Nickel phosphorus triselenide (NiPSe3) is a semiconductor with a bandgap of 1.2 eV. Sc3NiC4 is a metallic conductor, and has no bandgap.